Laboratory data

Experiments find that K2FeCl5(H2O) (along c, 298 K) has a linear thermal expansion coefficient of 21 10⁻⁶/K.

Experiment gives TiN (ceramic, 298 to 1273 K) a linear thermal expansion coefficient of 9.4 10⁻⁶/K.

Experiments find that Tl (200 K) has a linear thermal expansion coefficient of 28 10⁻⁶/K.

Experiments find that Zr0.8Al0.2V1.8Mo0.2O7 (ceramic, cubic, range spans superstructure transition, 300 to 400 K) has a linear thermal expansion coefficient of 15.1 10⁻⁶/K.